[lab-measured] EuSe (at 589 nm): refractive index = 2.51
[lab-measured] BaF2 (at 300 nm): refractive index = 1.5
[lab-measured] CaB2(SiO4)2 (at 589 nm, danburite, greatest principal value): refractive index = 1.632
[lab-measured] CaAl12O19 (at 589 nm, middle principal value): refractive index = 1.757
[lab-measured] YF3 (film, at 10600 nm): refractive index = 1.36
[lab-measured] NdNa5(WO4)4 (I41/a, tetragonal): refractive index = 1.75
[lab-measured] SiO2 (at 589 nm, cristobalite, greatest principal value): refractive index = 1.487
[lab-measured] MgO (at 589.3 nm, 293 K): refractive index = 1.736
[lab-measured] Cr (at 398 nm, polished bulk mirror): refractive index = 1.72
[lab-measured] CaMgSiO4 (at 589 nm, monticellite, least principal value): refractive index = 1.651
[lab-measured] KAl3Si3O10(OH)2 (at 589 nm, muscovite, single rounded value): refractive index = 1.6
[lab-measured] Mg2P2O7 (at 589 nm, middle principal value): refractive index = 1.604
[lab-measured] KH2PO4 (at 532 nm, in the basal plane): refractive index = 1.5087
[lab-measured] NH4HF2 (at 589 nm, solid, least principal value, 298 K): refractive index = 1.385
[lab-measured] Ca2Al2.43Fe0.57Si3O12(OH) (at 589 nm, epidote, greatest principal value): refractive index = 1.7533
[lab-measured] Mg2MnO2(BO3) (Pbam, at 589 nm, fredrikssonite, middle principal value): refractive index = 1.86
[lab-measured] Ge (at 10600 nm, coarsely rounded value): refractive index = 4
[lab-measured] Ca5(AsO3OH)2(AsO4)2(H2O)9 (P21/c, at 589 nm, guerinite, middle principal value): refractive index = 1.582
[lab-measured] C (Fd-3m, at 589 nm, diamond, 293 K): refractive index = 2.419
[lab-measured] LiIO3 (at 5000 nm, along c): refractive index = 1.6783
[lab-measured] CaCO3 (R-3c, at 656.3 nm, calcite, in the basal plane, 298 K): refractive index = 1.6545
[lab-measured] As2S2 (realgar, lithium light, least principal value, 298 K): refractive index = 2.46
[lab-measured] AgFe3(SO4)2(OH)6 (at 589 nm, along c): refractive index = 1.785
[lab-measured] Pb3Cu(CrO4)(SiO3)(OH)4(H2O)2 (at 589 nm, macquartite, greatest principal value): refractive index = 2.34
[lab-measured] MgAlBO4 (at 589 nm, sinhalite, least principal value): refractive index = 1.667
[lab-measured] InP: refractive index = 3.4
[lab-measured] Si (at 900 nm): refractive index = 3.65
[lab-measured] MnS (Fm-3m, at 1500 nm, α): refractive index = 2.646
[lab-measured] Cu (film, at 950 nm, evaporated on glass, annealed or aged): refractive index = 0.13
[lab-measured] SnO (at 589 nm): refractive index = 2.78
[lab-measured] Al (at 750 nm): refractive index = 1.8
[lab-measured] Rb4CaV10O28(H2O)11 (at 589 nm, middle principal value): refractive index = 1.82